Experimental results

Experiments find that Sb (500 K) has a linear thermal expansion coefficient of 10 10⁻⁶/K. Experiment gives BaYCo1.6Fe0.4O6 (double perovskite, oxygen-deficient (O6-delta), wide-range average, may include chemical expansion, 303 to 1173 K) a linear thermal expansion coefficient of 18 10⁻⁶/K. Experiments find that Al (293 to 573 K) has a linear thermal expansion coefficient of 25 10⁻⁶/K. Experiments find that Al2O3 (ceramic, 99.9 wt% pure, 298 to 473 K) has a linear thermal expansion coefficient of 6.5 10⁻⁶/K. Experiment gives Si3N4 (ceramic, hot pressed, zero porosity, 293 to 1673 K) a linear thermal expansion coefficient of 3.2 10⁻⁶/K. Experiment gives Th (Fm-3m, α, fcc, 1223 K) a linear thermal expansion coefficient of 15 10⁻⁶/K. Experiments find that W (Im-3m, bcc) has a linear thermal expansion coefficient of 4.3 10⁻⁶/K. Experiments find that Pb0.88La0.08Ti0.98Mn0.02O3 (ceramic, perovskite) has a linear thermal expansion coefficient of -0.6 10⁻⁶/K. Experiments find that Al (pure, 298 K) has a linear thermal expansion coefficient of 24 10⁻⁶/K. Experiments find that Pt0.8Ir0.2 (293 K) has a linear thermal expansion coefficient of 8.3 10⁻⁶/K. Experiments find that Dy (polycrystal, provisional, calculated from single-crystal expansion data, 500 K) has a linear thermal expansion coefficient of 9 10⁻⁶/K. Experiment gives RbHSO4 (along b, 300 K) a linear thermal expansion coefficient of 33 10⁻⁶/K. Experiment gives Yb (Fm-3m, fcc, 273 to 298 K) a linear thermal expansion coefficient of 25 10⁻⁶/K. Experiments find that Bi has a linear thermal expansion coefficient of 14 10⁻⁶/K. Experiment gives Cu (UNS C10100, 293 to 573 K) a linear thermal expansion coefficient of 18 10⁻⁶/K. Experiment gives Se (along c, 400 K) a linear thermal expansion coefficient of -20 10⁻⁶/K. Experiment gives Al (commercial purity, 99.0% Al) a linear thermal expansion coefficient of 24 10⁻⁶/K. Experiments find that Cr (electrodeposit, on reheating, 293 to 473 K) has a linear thermal expansion coefficient of 7.4 10⁻⁶/K. Experiments find that SiC (discontinuous crystalline fibre) has a linear thermal expansion coefficient of 4.3 10⁻⁶/K. Experiment gives FeO (wustite, 973 K) a linear thermal expansion coefficient of 17 10⁻⁶/K. Experiments find that VC0.88 (Fm-3m, B1, mean coefficient) has a linear thermal expansion coefficient of 8.2 10⁻⁶/K. Experiments find that AlN (ceramic, 95% purity, zero open porosity, 313 to 1273 K) has a linear thermal expansion coefficient of 5.7 10⁻⁶/K. Experiments find that B (polycrystal, 1073 to 1323 K) has a linear thermal expansion coefficient of 7 10⁻⁶/K. Experiments find that ZrScMo2VO12 (orthorhombic, along c, 298 to 773 K) has a linear thermal expansion coefficient of -7 10⁻⁶/K. Experiment gives Al2O3 (ceramic, 99.5% pure, 3.89 g/cm3, 298 to 573 K) a linear thermal expansion coefficient of 6.7 10⁻⁶/K. Experiment gives Nb (100 K) a linear thermal expansion coefficient of 4.7 10⁻⁶/K. Experiment gives BaZrO3 (perovskite, 293 to 1273 K) a linear thermal expansion coefficient of 8.1 10⁻⁶/K. Experiment gives HoZn2 (along c, 293 to 1100 K) a linear thermal expansion coefficient of 19 10⁻⁶/K. Experiment gives ZrC (Fm-3m, B1 (NaCl), MC_x) a linear thermal expansion coefficient of 6.7 10⁻⁶/K. Experiments find that Ba8Cd7.6Ge38.4 (clathrate type I, 150 to 300 K) has a linear thermal expansion coefficient of 12 10⁻⁶/K. Experiments find that Ti4AlN2.9 (413 MAX phase, along a) has a linear thermal expansion coefficient of 9.6 10⁻⁶/K. Experiments find that GaPO4 (low cristobalite, orthorhombic, mean below transition to cubic phase, along b) has a linear thermal expansion coefficient of 20 10⁻⁶/K.